[lab-measured] GaAs (at 850 nm): refractive index = 3.5
[lab-measured] As2S3 (amorphous, at 9724 nm): refractive index = 2.3803